Reported measurements

Q: What linear thermal expansion coefficient has been measured for NbC (Fm-3m, NaCl type)?
A: 6.2 10⁻⁶/K.

Task: give the experimental result for Tm (approximate, along c, 293 K).
Answer: linear thermal expansion coefficient 18 10⁻⁶/K

Task: give the experimental result for C60 (fullerene).
Answer: linear thermal expansion coefficient 20 10⁻⁶/K

Q: What linear thermal expansion coefficient has been measured for Na3.5Zr2Si2.5P0.5O12 (NaSICON, along c, 298 to 1263 K)?
A: 21.32 10⁻⁶/K.